## Al2O3 (R-3c, α (sapphire), along a)
Experimental results
linear thermal expansion coefficient: 6.2 10⁻⁶/K

## PbTh(VO4)2 (β, zircon type, tetragonal, along c, 298 K)
Experimental results
linear thermal expansion coefficient: 2.4 10⁻⁶/K

## H2O (ice, 73 K)
Experimental results
linear thermal expansion coefficient: 6.1 10⁻⁶/K

## Ir (fcc, 294 K)
Experimental results
linear thermal expansion coefficient: 6.3 10⁻⁶/K